compound, source, resistivity [μΩ cm]
"Zr (compact ductile metal, 293 K)", lab-measured, 41
"MoO2 (rutile or MoO2 type, 300 K)", lab-measured, 200